H2O (ice III, high-pressure phase at atmospheric pressure, 100 K) was studied experimentally, and its density equals 1.16 g/cm³.

As measured, HgIn2Se4 (tetragonal, experimental density) is found to have a density of 6.26 g/cm³.

HfSiO4 (I41/amd, hafnon, calculated from X-ray cell, synthetic) was studied experimentally, and its density equals 6.97 g/cm³.

As measured, ZrO2 (ceramic, tetragonal, Y2O3-stabilised (Y-TZP)) is found to have a density of 6.05 g/cm³.